Reported measurements

When KBr (analysed with dislocation model, for Br) is measured, the vacancy migration energy is 1.08 eV. Researchers measured MgO (for Mg) and found that its vacancy migration energy is 2.28 eV.